{"formula": "TiO2 (P42/mnm, rutile, along a)", "source": "lab-measured", "static permittivity": 86}
{"formula": "BaB2O4 (β, unclamped, in the basal plane)", "source": "lab-measured", "static permittivity": 6.7}
{"formula": "ZnWO4 (at 5-500 kHz, along b, 298 K)", "source": "lab-measured", "static permittivity": 16.1}
{"formula": "BeO (hexagonal)", "source": "lab-measured", "static permittivity": 6.4}
{"formula": "LiH3(SeO3)2 (at 10 kHz, 298 K)", "source": "lab-measured", "static permittivity": 29}
{"formula": "FeCO3 (siderite, natural mineral)", "source": "lab-measured", "static permittivity": 6.78}
{"formula": "Bi5Ti3FeO15 (Cmc21, film, Aurivillius, orthorhombic A21am, at 800 Hz, before fatigue cycling, 298 K)", "source": "lab-measured", "static permittivity": 857}
{"formula": "SiO2 (quartz, clamped, in the basal plane)", "source": "lab-measured", "static permittivity": 4.5}
{"formula": "SrF2 (Fm-3m, fluorite, 298 K)", "source": "lab-measured", "static permittivity": 6.4647}
{"formula": "Ge3N4 (film)", "source": "lab-measured", "static permittivity": 6.5}
{"formula": "Sr0.5Ba0.5Nb2O6 (ceramic)", "source": "lab-measured", "static permittivity": 971}
{"formula": "Li0.5Pr0.5TiO3 (ceramic, microwave frequency)", "source": "lab-measured", "static permittivity": 92}
{"formula": "CdTe (F-43m, zincblende, low frequency)", "source": "lab-measured", "static permittivity": 10.3}
{"formula": "KAlSi2O6 (leucite, radio frequency)", "source": "lab-measured", "static permittivity": 7.13}
{"formula": "LiF", "source": "lab-measured", "static permittivity": 9.01}
{"formula": "SiO (film, evaporated, depends on deposition conditions)", "source": "lab-measured", "static permittivity": 6}